Laboratory data

Experiments find that La (P63/mmc, α, A3') has a superconducting temperature of 4.9 K.

Experiments find that Zr has a superconducting temperature of 0.56 K.